Values from experiment

Mg2SiO4 (β-phase, adiabatic, Voigt-Reuss-Hill average, 298 K) by measurement -> bulk modulus 174 GPa
CsBr (Pm-3m, CsCl type, adiabatic, 286 K) by measurement -> bulk modulus 15.77 GPa
Ti (isothermal, 800 K) by measurement -> bulk modulus 97.9 GPa
Zn (hexagonal, Reuss value from single-crystal elastic constants, 600 K) by measurement -> bulk modulus 56.6 GPa
NaBr (isothermal) by measurement -> bulk modulus 20.3 GPa
Rh (fcc) by measurement -> bulk modulus 282 GPa
Co2SiO4 (Fd-3m, spinel, pressure derivative assumed 4) by measurement -> bulk modulus 206 GPa
Al (120 K) by measurement -> bulk modulus 78.8 GPa
Si (Fd-3m, diamond, from single-crystal elastic constants) by measurement -> bulk modulus 98.6 GPa
Si (Si136 clathrate, 298 K) by measurement -> bulk modulus 90 GPa
SiO2 (Fd-3, dodecasil-3C) by measurement -> bulk modulus 26 GPa
Nb (from measured single-crystal elastic constants, 300 K) by measurement -> bulk modulus 174.3 GPa